Task: give the experimental result for Na3.41Eu2.59AlSb4 (hexagonal, calculated from X-ray cell, 200 K).
Answer: density 4.69 g/cm³

Task: give the experimental result for Al3(OH)3(PO4)2(H2O)5 (Pnma, wavellite, calculated from cell).
Answer: density 2.37 g/cm³

Task: give the experimental result for SiO2 (quartz, printed as specific gravity).
Answer: density 2.7 g/cm³

Task: give the experimental result for KH2PO4 (I-42d, tetragonal).
Answer: density 2.339 g/cm³

Task: give the experimental result for MgCl2 (hexagonal).
Answer: density 2.33 g/cm³

Task: give the experimental result for Cu0.82Al0.82Sn1.18S4 (cubic).
Answer: density 4.27 g/cm³

Task: give the experimental result for Pt3In (yixunite, given as specific gravity).
Answer: density 18.33 g/cm³

Q: What density has been measured for Bi0.9Pr0.1FeO3 (ceramic, X-ray density, nominal composition, minor impurity phases present)?
A: 8.24 g/cm³.